{"formula": "Tb (orthorhombic, low-temperature phase, below 220 K)", "source": "measured", "unit cell": "a = 3.59 Å, b = 6.26 Å, c = 5.715 Å"}
{"formula": "Co2FeGe (Heusler)", "source": "measured", "unit cell": "a = 5.738 Å"}
{"formula": "FeNi2S4 (Fd-3m, violarite, natural mineral, variable)", "source": "measured", "unit cell": "a = 9.445 Å"}
{"formula": "YBa4Cu3O9 (oxygen-deficient perovskite type, tetragonal; oxygen-deficient O(9-x))", "source": "measured", "unit cell": "a = 5.803 Å, c = 8.03 Å"}
{"formula": "Ti (Im-3m, β, body-centered cubic, 1173 K)", "source": "measured", "unit cell": "a = 3.307 Å"}
{"formula": "Am (hexagonal)", "source": "measured", "unit cell": "a = 3.48 Å, c = 11.24 Å"}
{"formula": "Np2S3 (η, Sb2S3 type)", "source": "measured", "unit cell": "a = 10.32 Å, b = 10.62 Å, c = 3.86 Å"}
{"formula": "SmMnTiO5 (HoMn2O5 type)", "source": "measured", "unit cell": "a = 7.49 Å, b = 8.65 Å, c = 5.81 Å"}
{"formula": "WC (grains in Co-bonded hard alloy, nitrided and titanized, 298 K)", "source": "measured", "unit cell": "a = 2.904 Å, c = 2.837 Å"}
{"formula": "CaSiO3 (wollastonite-2M)", "source": "measured", "unit cell": "a = 15.409 Å, b = 7.322 Å, c = 7.063 Å"}
{"formula": "Mg17La2 (P63/mmc, Th2Ni17 type)", "source": "measured", "unit cell": "a = 10.359 Å, c = 10.24 Å"}
{"formula": "Tm3Os4Ge13 (Pm-3n, Pr3Rh4Sn13 type)", "source": "measured", "unit cell": "a = 8.952 Å"}